Reported measurements

Task: give the experimental result for K2Re2Cl8(H2O)2 (triclinic cell).
Answer: unit cell a = 6.75 Å, b = 7.86 Å, c = 7.61 Å

Q: What unit cell has been measured for CoZn13 (CoZn13 type)?
A: a = 13.31 Å, b = 7.54 Å, c = 4.99 Å.